Experimental results

Experiments find that C (Fd-3m, diamond, approximate) has a Vickers hardness of 8000 kgf/mm².
Experiment gives W2C (close-packed hexagonal) a Vickers hardness of 3000 kgf/mm².